By experiment, one obtains for Hg0.716Cd0.284Te (F-43m, film, zincblende, HgTe-like mode, 4.2 to 120 K) a zone-centre TO phonon of 118 cm⁻¹.
Measurements on LiBr (film, 298 K) yield a zone-centre TO phonon of 173 cm⁻¹.